Researchers measured Er (P63/mmc, hcp) and found that its density is 9000 kg/m³. When CaSO4 (Cmcm, anhydrite (β)) is measured, the density is 2952 kg/m³. When Zn (polycrystal, 400 K) is measured, the density is 7070 kg/m³. Researchers measured Mn2O3 and found that its density is 4940 kg/m³.